{"formula": "Na (Im-3m, bcc, for Na)", "source": "experimental", "activation energy of diffusion [eV]": 0.36}
{"formula": "Pb0.948Tl0.052 (for Tl, 479 to 596 K)", "source": "experimental", "activation energy of diffusion [eV]": 1}
{"formula": "SiO2 (amorphous, film, for B)", "source": "experimental", "activation energy of diffusion [eV]": 3.5}
{"formula": "SiC (P63mc, 6H, for B, 1873 to 2823 K)", "source": "experimental", "activation energy of diffusion [eV]": 5.1}
{"formula": "Al (for Al, 573 to 873 K)", "source": "experimental", "activation energy of diffusion [eV]": 1.5}
{"formula": "ZnO (in barium vapour, for O, 1073 to 1573 K)", "source": "experimental", "activation energy of diffusion [eV]": 2.8}
{"formula": "Si (intrinsic diffusion, low doping, for Sb)", "source": "experimental", "activation energy of diffusion [eV]": 3.6}
{"formula": "Ni (dilute solution, for C, 1073 to 1123 K)", "source": "experimental", "activation energy of diffusion [eV]": 1.5}
{"formula": "Si (positive interstitial, from pairing kinetics with boron, for Cr, 297 to 369 K)", "source": "experimental", "activation energy of diffusion [eV]": 0.9}
{"formula": "LiNbO3 (approximate, for Ti)", "source": "experimental", "activation energy of diffusion [eV]": 2.2}
{"formula": "H2O (ice, self-diffusion, approximate rounded value, for H2O, 213 to 273 K)", "source": "experimental", "activation energy of diffusion [eV]": 0.6}
{"formula": "Si (for Ga)", "source": "experimental", "activation energy of diffusion [eV]": 3.4}
{"formula": "Sn (I41/amd, white tin (tetragonal), for Sn, in the basal plane, 433 to 496 K)", "source": "experimental", "activation energy of diffusion [eV]": 1.1}
{"formula": "LiF (for F, 853 to 1103 K)", "source": "experimental", "activation energy of diffusion [eV]": 2.3}
{"formula": "Ti (P63/mmc, α, dilute, for H, 773 to 1097 K)", "source": "experimental", "activation energy of diffusion [eV]": 0.54}
{"formula": "Nb (bcc, self-diffusion, for Nb)", "source": "experimental", "activation energy of diffusion [eV]": 4.1}
{"formula": "Fe (bcc, mean of literature values, for H)", "source": "experimental", "activation energy of diffusion [eV]": 0.1}
{"formula": "CoO (for Co, 1240 to 1810 K)", "source": "experimental", "activation energy of diffusion [eV]": 1.7}
{"formula": "Si (Fd-3m, diamond, for Si, 1318 to 1663 K)", "source": "experimental", "activation energy of diffusion [eV]": 5}
{"formula": "V (for O, 333 to 2098 K)", "source": "experimental", "activation energy of diffusion [eV]": 1.3}
{"formula": "NaCl (high impurity concentration limit, for Mn, 623 to 973 K)", "source": "experimental", "activation energy of diffusion [eV]": 0.95}
{"formula": "GaAs (high As pressure, for S)", "source": "experimental", "activation energy of diffusion [eV]": 2.6}
{"formula": "InP (for Cd, 923 to 1173 K)", "source": "experimental", "activation energy of diffusion [eV]": 1.9}
{"formula": "Si (N dimer, for N)", "source": "experimental", "activation energy of diffusion [eV]": 2.8}
{"formula": "Si (for Al, 1323 to 1653 K)", "source": "experimental", "activation energy of diffusion [eV]": 3.4}
{"formula": "RbCl (high-temperature region, for Kr)", "source": "experimental", "activation energy of diffusion [eV]": 0.56}
{"formula": "KBr (low-temperature extrinsic term of two-exponential fit, thermal annealing, for Na, 573 to 883 K)", "source": "experimental", "activation energy of diffusion [eV]": 0.51}
{"formula": "ZnSe (for Cu)", "source": "experimental", "activation energy of diffusion [eV]": 0.6}
{"formula": "Cu (Cu against alloy with 15-20.7 at% Al, for Al, 773 to 1123 K)", "source": "experimental", "activation energy of diffusion [eV]": 1.7}
{"formula": "Se (amorphous, for Sb)", "source": "experimental", "activation energy of diffusion [eV]": 0.29}
{"formula": "GaSb (component II of two, for Fe, 773 to 923 K)", "source": "experimental", "activation energy of diffusion [eV]": 2.3}
{"formula": "Si (steady state intrinsic diffusion, for P)", "source": "experimental", "activation energy of diffusion [eV]": 3.6}